When AsI3 (hexagonal, 298 K) is measured, the formation enthalpy is -64.9 kJ/mol.
When NH4F (solid, 298 K) is measured, the formation enthalpy is -464 kJ/mol.
Researchers measured CoF2 (P42/mnm, rutile) and found that its formation enthalpy is -665.3 kJ/mol.
Researchers measured FeCl2 (lawrencite, 298.15 K) and found that its formation enthalpy is -341.7 kJ/mol.
When CaAl4O7 (298 K) is measured, the formation enthalpy is -4025.8 kJ/mol.
When Mn2SiO4 (Pnma, tephroite, 298 K) is measured, the formation enthalpy is -1730.5 kJ/mol.
Researchers measured Nb2O5 and found that its formation enthalpy is -1903.3 kJ/mol.
Researchers measured Ca3Fe2Si3O12 (andradite, 298 K) and found that its formation enthalpy is -5769.1 kJ/mol.
When Sr3UO6 (298.15 K) is measured, the formation enthalpy is -3263.5 kJ/mol.
When HgCl2 (298 K) is measured, the formation enthalpy is -225.9 kJ/mol.
Researchers measured Al2O3 (298 K) and found that its formation enthalpy is -1669.8 kJ/mol.
Researchers measured SnO and found that its formation enthalpy is -286.8 kJ/mol.